Q: What static permittivity has been measured for PbS (Fm-3m, galena, 298 K)?
A: 200.

Task: give the experimental result for Si3N4 (commercial packaging insulator).
Answer: static permittivity 8

Q: What static permittivity has been measured for SrTiO3 (ceramic, at 1 MHz, 298 K)?
A: 232.

Q: What static permittivity has been measured for Bi0.34Pb0.66Sc0.34Ti0.66O3 (film, tetragonal perovskite, 250 nm film, 298 K)?
A: 1609.

Q: What static permittivity has been measured for CaWO4 (at 1.59 kHz, in the basal plane, 297.5 K)?
A: 11.7.

Task: give the experimental result for BaTiO3 (tetragonal, clamped, along a, 293 K).
Answer: static permittivity 2400

Task: give the experimental result for HIO3 (component eps11, at 1 kHz, along a, 298 K).
Answer: static permittivity 7.5

Task: give the experimental result for AgI (P63mc, β, wurtzite).
Answer: static permittivity 7

Q: What static permittivity has been measured for Sr3MgNb2O9 (ceramic, perovskite, at 10.3 GHz, 2 mol% Mn added)?
A: 33.

Q: What static permittivity has been measured for CdS (hexagonal, point group 6mm, constant stress, in the basal plane)?
A: 9.35.

Task: give the experimental result for BaCO3 (at 0.2 MHz, 291 K).
Answer: static permittivity 8.53

Q: What static permittivity has been measured for BaTiO3 (constant stress, [111]-poled multidomain, 40 um domains, along [111], 298 K)?
A: 2185.

Q: What static permittivity has been measured for ZnS?
A: 8.393.

Q: What static permittivity has been measured for BeO (ceramic, at MHz frequency)?
A: 6.5.

Q: What static permittivity has been measured for MgAl2O4 (Fd-3m, spinel)?
A: 8.4.

Task: give the experimental result for Na0.5Bi0.5TiO3 (R3m, rhombohedral perovskite, poled, along [001], 298 K).
Answer: static permittivity 600

Task: give the experimental result for C (Fd-3m, diamond, natural type IIA, 300 K).
Answer: static permittivity 5.7

Q: What static permittivity has been measured for SiO2 (quartz, radio frequency, in the basal plane)?
A: 4.69.

Q: What static permittivity has been measured for (Na0.5Bi0.5)0.95Ba0.05TiO3 (R3m, rhombohedral perovskite, along [001])?
A: 1050.

Task: give the experimental result for Ge (300 K).
Answer: static permittivity 16

Q: What static permittivity has been measured for LiTaO3?
A: 41.

Q: What static permittivity has been measured for KB5O8(H2O)4 (orthorhombic, clamped, along x)?
A: 5.5.

Task: give the experimental result for La5Zn0.5Ti3.5O15 (ceramic, at microwave frequencies).
Answer: static permittivity 37.7

Q: What static permittivity has been measured for Si3N4 (α, at 6 GHz)?
A: 8.2.